Cs₂Sb₂Sn₃S₁₀
Band gap: 2.34 eV

caesium bismuthide (Cs₃Bi)
Band gap: 0.5 eV